Reported measurements

La0.8Sr0.2CrO3 (powder, rhombohedral LaCoO3 type, hexagonal axes) | measured | unit cell a = 5.5 Å, c = 13.35 Å
Cs4Ce3(SO4)8(H2O)15 | measured | unit cell a = 9.6 Å, b = 5.5 Å, c = 24.4 Å
Ag0.82La3SnS7 (hexagonal) | measured | unit cell a = 10.37 Å, c = 6 Å
CrFeCoNi (polycrystal, fcc) | measured | unit cell a = 3.59 Å
BaAl3(AsO4)(SO4)(OH)6 (R-3m, weilerite) | measured | unit cell a = 7.11 Å, c = 17.38 Å
Ca10(PO4)6(OH)1.94F0.06 (P63/m, apatite) | measured | unit cell a = 9.41 Å, c = 6.91 Å
K3InF6 (Fd-3, cubic) | measured | unit cell a = 17.72 Å
Y4Ir7Ge6 (Im-3m, U4Re7Si6 type) | measured | unit cell a = 8.32 Å
Cu5TlSe3 (P42/mnm, Cu-deficient) | measured | unit cell a = 12.9 Å, c = 3.97 Å
TbCo3H3.32 (R-3m, powder, PuNi3 type) | measured | unit cell a = 5.25 Å, c = 26.8 Å
Cs3Er2Cl9 (R-3c, powder, Cs3Tl2Cl9 type) | measured | unit cell a = 13.02 Å, c = 18.29 Å
HfSiO4 (I41/amd, zircon type (hafnon), synthetic) | measured | unit cell c = 5.96 Å